Measured properties

compound & method & transverse speed of sound [m/s] \\
\hline
LiNbO3 (fast shear mode, along a) & experiment & 4759.8 \\
SN (faster transverse mode, along [010]) & experiment & 2200 \\
Zn4Si2O7(OH)2(H2O) (hemimorphite, single observed shear mode, near b-c plane; along = direction cosines, along [0.012,-0.865,0.501], 298 K) & experiment & 3003 \\
Zn4Si2O7(OH)2(H2O) (hemimorphite, single observed shear mode, near a-c plane; along = direction cosines, along [-0.346,0.027,-0.938], 298 K) & experiment & 3212 \\
SiC (ceramic, sintered, high density plate) & experiment & 7220 \\
Zn4Si2O7(OH)2(H2O) (hemimorphite, single observed shear mode, near b-c plane; along = direction cosines, along [-0.01,-0.010,1.000], 298 K) & experiment & 2140 \\
NaCN (Fm-3m, cubic, NaCl type (NaCN I), slow transverse mode, along [110], 293 K) & experiment & 454 \\
Gd9.33(SiO4)6O2 (P63/m, oxyapatite) & experiment & 2958.4 \\
URu2Si2 (tetragonal, along c) & experiment & 3210 \\
LiGaO2 (mm2, thickness shear, piezoelectrically stiffened, along b) & experiment & 3690 \\
Zn4Si2O7(OH)2(H2O) (hemimorphite, single observed shear mode, near a-b plane; along = direction cosines, along [-0.845,-0.533,0.048], 298 K) & experiment & 2427 \\
KBr (polarised along [1-10], along [110]) & experiment & 2300 \\